Experimental results

## Na0.04WO2.96F0.04 (tetragonal bronze, approximate composition)
Experimental results
unit cell: a = 5.26 Å, c = 3.89 Å

## SiO2 (low tridymite, monoclinic)
Experimental results
unit cell: a = 18.54 Å, b = 5.01 Å, c = 25.79 Å

## CePd2Si2 (I4/mmm, powder, ThCr2Si2 type)
Experimental results
unit cell: a = 4.24 Å, c = 9.89 Å

## MnP (MnP type)
Experimental results
unit cell: a = 5.92 Å, b = 5.26 Å, c = 3.17 Å